Measured properties

composition & method & quadrupole splitting [mm/s] \\
\hline
Sr2Fe0.95Sc0.05ReO6 (Immm, powder, doublet component, 95% of spectrum, for Fe, 500 K) & experiment & 0.78 \\
Fe2SiO4 (fayalite, Fe2+ M2 site, in copper slag, for Fe) & experiment & 2.88 \\
FeTiO3 (ilmenite, ilmenite phase in lunar basalt, unheated, for Fe, 84 K) & experiment & 1.05 \\
Be3Al2Si6O18 (beryl, dilute Fe2+ impurity, tetrahedral Be site, for Fe, 4 K) & experiment & 1.5 \\
SnF2 (for Sn, 80 K) & experiment & 1.8 \\
FeF3 (amorphous, mean of distribution, vapour-deposited, for Fe, 298 K) & experiment & 0.58 \\
FeSO4(H2O)4 (rozenite, octahedral Fe2+ site, for Fe, 298 K) & experiment & 3.33 \\
SrFe12O19 (P63/mmc, powder, magnetoplumbite, 2a site, for Fe, 298 K) & experiment & 0.04 \\
TbFe4B4 (R1+eFe4B4 tetragonal (eta phase), approximate formula, slight rare-earth excess, for Fe, 300 K) & experiment & 0.528 \\
Rb2FeF5 (powder, for Fe, 150 K) & experiment & 0.71 \\
Fe4(Fe(CN)6)3 (insoluble Prussian blue, high-spin Fe3+ site, for Fe, 77 K) & experiment & 0.57 \\
Fe0.93O (wüstite, second of two doublets, for Fe, 297 K) & experiment & 0.78 \\
YBa2Cu3O6 (dilute Fe substituted on Cu1 site, main doublet, approximate, for Fe, 298 K) & experiment & 2 \\
GdCo3.9Fe0.1B (2c site, for Fe, 298 K) & experiment & 1.028 \\
FeCl2 (approximate, bulk value, for Fe, 298 K) & experiment & 0.8 \\
BaSnF4 (polycrystal, Sn(II) doublet, for Sn, 76 K) & experiment & 1.953 \\
(Mg0.13Fe0.87)3Si2O5(OH)4 (lizardite, octahedral Fe2+, 52% of area, for Fe, 298 K) & experiment & 2.21 \\
RbFeF4 (extrapolated to 0 K, for Fe, 0 K) & experiment & 1.7 \\
Ti0.95Fe0.05O2 (P42/mnm, powder, rutile, Fe2+ doublet, mechanically alloyed TiO2 + Fe2O3, for Fe, 298 K) & experiment & 2.21 \\
FeS2 (for Fe) & experiment & 0.6 \\
Ca0.4Fe1.6Si2O6 (pyroxene, Fe2+ at M1, 2Fe1Ca neighbours, synthetic, for Fe, 298 K) & experiment & 2.512 \\
KFe3AlSi3O10(OH)2 (annite, Fe2+ inner doublet, synthetic, for Fe, 295 K) & experiment & 2.17 \\
Sm3Fe24.0Cr5.0 (Fe site group 2 of 5, for Fe, 4.2 K) & experiment & 0.07 \\
Fe3(P2O7)2 (powder, Fe3+ site, for Fe, 295 K) & experiment & 0.68 \\